| formula | bond length [Å], measured |
|---|---|
| In2O3 (Ia-3, bixbyite, In1 site, six equal bonds, for In-O) | 2.18 |
| PdS (one of four inequivalent bonds, for Pd-S) | 2.34 |
| BaTiO3 (for Ti-O) | 2.003 |
| MoO3 (shortest of six distances in distorted octahedron, for Mo-O) | 1.67 |
| Tl2Ba2CuO6 (Cmce, powder, orthorhombic Tl-2201, for Cu-O, 298 K) | 1.938 |
| Hg2I2 (tetragonal, for Hg-I) | 2.68 |
| BN (hexagonal, within layer, for B-N) | 1.446 |
| CrF4 (shortest (terminal) of three M-X distances in the MX6 octahedron, for Cr-F) | 1.677 |
| SrCr2O7 (P42/nmc, Cr(2), bridging O, for Cr-O) | 1.75 |
| C60 (fullerene C60, shorter of two intramolecular bonds, for C-C) | 1.4 |
| Na6Si2Te6 (P21/c, K6Sn2Te6 type, for Si-Si) | 2.35 |
| MoF6 (intramolecular bond in molecular crystal, for Mo-F) | 1.817 |
| NaAlSi3O8 (P-1, low albite, mean, tetrahedral Al, for Al-O, 300 K) | 1.74 |
| Cs4Mg3F10 (mean, 10-coordinated Cs site II, for Cs-F) | 3.09 |
| EuErCuS3 (Pnma, Eu2CuS3 type, average over coordination polyhedron, for Er-S) | 2.723 |
| CaCoSi2O6 (clinopyroxene, mean of six, M1 site, for Co-O) | 2.101 |
| K (Im-3m, bcc, for K-K) | 4.544 |
| KBr (for K-Br, 773 K) | 3.36 |
| K0.3Ti3S4 (P63/m, shorter of two K-S sets, K sites partly occupied, for K-S) | 3.18 |
| Mg (for Mg-Mg, 298 K) | 3.1971 |
| Hg (solid, for Hg-Hg, 227 K) | 3.01 |
| NbSe3 (shortest of three chain types, for Se-Se) | 2.37 |
| Ti (P63/mmc, hcp (A3), for Ti-Ti) | 2.915 |
| Al2TiO5 (pseudobrookite, shortest of several Al-O distances, for Al-O) | 1.84 |
| SiO2 (cristobalite, for Si-O) | 1.604 |
| C (graphite, within the layer, for C-C, in the basal plane) | 1.42 |
| KClO3 (for Cl-O) | 1.48 |
| BaHCr2PO10(H2O) (Cr(2), non-bridging O, for Cr-O) | 1.611 |
| CuScO2 (delafossite, shortest Cu-Cu distance in the layer, not the Cu-O bond, for Cu-Cu) | 3.21 |
| FeSiF6(H2O)6 (for O-H) | 0.96 |
| NbB2 (P6/mmm, AlB2 type, for Nb-B) | 2.43 |
| Ga2O3 (β, octahedral Ga site, for Ga-O) | 1.993 |